NH4Nd(SO4)2(H2O)4 | experimental | monoclinic angle β 96.2 °